GeSb4Te7 (P-3m1, conductivity mass, strongly degenerate p-type) | measured | hole mass 0.46 m_e
GaP (F-43m, zincblende) | measured | hole mass 0.62 m_e
Ge (averaged effective mass) | measured | hole mass 0.3 m_e
Mg2Sn (Fm-3m, CaF2 type, two degenerate upper valence bands, single value) | measured | hole mass 1.3 m_e
GaAs (heavy hole, along [001]) | measured | hole mass 0.34 m_e
CdSnAs2 (I-42d, chalcopyrite, light holes, 300 K) | measured | hole mass 0.02 m_e
PtSb2 (Pa-3, pyrite, cyclotron mass, field along [100], Rh-doped p-type, along [100]) | measured | hole mass 0.17 m_e
P (black phosphorus, cyclotron mass, field perpendicular to ac plane, 10.4 meV) | measured | hole mass 0.24 m_e